Experimental results

## Mo (isotope 96Mo, reprocessed to remove carbon, calorimetric)
Measured results
Debye temperature: 449 K

## K (Debye fit near T = 0.3 theta, calorimetric)
Measured results
Debye temperature: 100 K

## Ne (solid, at T about half the Debye temperature, calorimetric)
Measured results
Debye temperature: 60 K

## Sc0.757In0.243 (P63/mmc, D0_19, fit at 9.98 T, lowered by magnetic T^3 contribution, calorimetric)
Measured results
Debye temperature: 288 K

## FeSe2 (low-temperature limit, calorimetric)
Measured results
Debye temperature: 366 K

## Ti (mostly from low-temperature calorimetry)
Measured results
Debye temperature: 420 K

## Al (fcc, low-temperature limit, derived from elastic moduli, elastic)
Measured results
Debye temperature: 428 K

## Bi2Te3
Measured results
Debye temperature: 155.5 K

## Na (for T near half the Debye temperature, calorimetric)
Measured results
Debye temperature: 150 K

## Ge (low-temperature limit, calorimetric)
Measured results
Debye temperature: 370 K

## Re (powder, calorimetric, 68 to 77 K)
Measured results
Debye temperature: 262 K

## Cd
Measured results
Debye temperature: 158 K

## Pr (for T near half the Debye temperature, calorimetric)
Measured results
Debye temperature: 120 K

## C (Fd-3m, diamond, high-T fit to heat capacity near half the Debye temperature, calorimetric)
Measured results
Debye temperature: 1890 K

## CrCl3 (measured at about half the Debye temperature)
Measured results
Debye temperature: 100 K

## CS2 (from low-temperature heat capacity, calorimetric)
Measured results
Debye temperature: 104 K